Researchers measured As2Se3 (at 20000 nm, along c) and found that its refractive index is 2.9.
Researchers measured NaB5O8(H2O)5 (at 589 nm, least principal value, 298 K) and found that its refractive index is 1.43.
Researchers measured PbSO4 (at 690.7 nm, anglesite, greatest principal value, 291 K) and found that its refractive index is 1.8835.
When CaSiO3 (at 589 nm, wollastonite (-1T), triclinic, least principal value) is measured, the refractive index is 1.619.
Researchers measured Ca4O(PO4)2 (at 589 nm, middle principal value) and found that its refractive index is 1.651.
When In2O3 (Ia-3, at 633 nm, bixbyite) is measured, the refractive index is 1.89.
Researchers measured PbMoO4 (I41/a, at 589 nm, wulfenite, in the basal plane) and found that its refractive index is 2.405.
When CdS (at 750 nm, hexagonal, in the basal plane) is measured, the refractive index is 2.39.
When C (diamond, visible spectrum, relative to air) is measured, the refractive index is 2.42.
Researchers measured Pb4Cu4Cl8(OH)8(H2O) (at 589 nm, cumengite, tetragonal) and found that its refractive index is 2.041.
Researchers measured SiC (at 589 nm, hexagonal moissanite, in the basal plane) and found that its refractive index is 2.648.
Researchers measured AlAs0.56Sb0.44 (at 1550 nm) and found that its refractive index is 3.1.